{"formula": "Co4.7Si2B (I4/mcm, W5Si3 type (D8m), approximate metal content)", "source": "lab-measured", "unit cell": "a = 8.62 Å, c = 4.25 Å"}
{"formula": "AgNbO3 (monoclinic perovskite)", "source": "lab-measured", "unit cell": "a = 7.888 Å, b = 15.66 Å, c = 7.888 Å"}
{"formula": "Th2N3 (La2O3 type)", "source": "lab-measured", "unit cell": "a = 3.88 Å, c = 6.18 Å"}
{"formula": "NbFe2 (P63/mmc, MgZn2 type)", "source": "lab-measured", "unit cell": "a = 4.834 Å"}
{"formula": "KBr (Fm-3m, rock-salt)", "source": "lab-measured", "unit cell": "a = 6.585 Å"}
{"formula": "HCl (cubic, solid, high-temperature phase)", "source": "lab-measured", "unit cell": "a = 5.45 Å"}
{"formula": "(Sn0.43Bi0.57Se)1.164VSe2 (film, misfit layer)", "source": "lab-measured", "unit cell": "c = 11.856 Å"}
{"formula": "Sm1.1316Fe4B4 (P42/n, commensurate superstructure cell, 298 K)", "source": "lab-measured", "unit cell": "c = 58.69 Å"}
{"formula": "CaBa6Ga4Sb9 (orthorhombic)", "source": "lab-measured", "unit cell": "a = 10.788 Å, b = 17.911 Å, c = 7.062 Å"}
{"formula": "LiNi0.8Co0.15Al0.05O2 (R-3m, α-NaFeO2 type)", "source": "lab-measured", "unit cell": "a = 2.864 Å, c = 14.17 Å"}
{"formula": "MgO (Fm-3m, periclase, fully sintered)", "source": "lab-measured", "unit cell": "a = 4.2 Å"}
{"formula": "PrFeO3 (orthorhombic)", "source": "lab-measured", "unit cell": "a = 5.482 Å, b = 5.578 Å, c = 7.786 Å"}
{"formula": "MgAl2O4 (Fd-3m, spinel)", "source": "lab-measured", "unit cell": "a = 8.066 Å"}
{"formula": "LiGaSe2", "source": "lab-measured", "unit cell": "c = 6.535 Å"}
{"formula": "Nb2O5 (M, β-monoclinic)", "source": "lab-measured", "unit cell": "b = 3.83 Å"}
{"formula": "Al2(UO2)(PO4)2(OH)2(H2O)8 (furongite)", "source": "lab-measured", "unit cell": "a = 19.271 Å, b = 14.173 Å, c = 12.316 Å"}